Values from experiment

[experimental] Al (for Al, 515 to 770 K): activation energy of diffusion = 124 kJ/mol
[experimental] CrMnFeCoNi (fcc, tracer diffusion, for Fe): activation energy of diffusion = 309 kJ/mol
[experimental] Fe0.7035Ni0.2965 (polycrystal, for Fe, 1298 to 1548 K): activation energy of diffusion = 299 kJ/mol
[experimental] UO2 (for O, 923 to 1520 K): activation energy of diffusion = 247 kJ/mol
[experimental] Mg (interdiffusion of Al in Mg, for Al): activation energy of diffusion = 143 kJ/mol